Values from experiment

## GaSb (n-type, highest reported value, with Ag, 300 K)
Experimental results
Schottky barrier for electrons: 0.45 eV

## InP ((110) face, n-type, vacuum-cleaved surface, with Au, 300 K)
Experimental results
Schottky barrier for electrons: 0.52 eV

## GaAs (n-type, highest reported value, with Ag, 300 K)
Experimental results
Schottky barrier for electrons: 1.03 eV

## GaAs (Ni contact annealed to form Ni2GaAs; doping type inferred as n, with Ni2GaAs)
Experimental results
Schottky barrier for electrons: 0.84 eV

## Al0.3Ga0.7As (film, with Au, 298 K)
Experimental results
Schottky barrier for electrons: 1.1 eV

## GaAs ((100) face, n-type, S at interface, with Au)
Experimental results
Schottky barrier for electrons: 1.02 eV

## ZnSe (n-type; average where reported values spread, with Pt, 300 K)
Experimental results
Schottky barrier for electrons: 1.4 eV

## SrTiO3 (Nb-doped n-type; contact is 13 uc (La,Sr)MnO3 film, La:Sr ratio not stated; local value, unbiased interface, 120 K)
Experimental results
Schottky barrier for electrons: 0.83 eV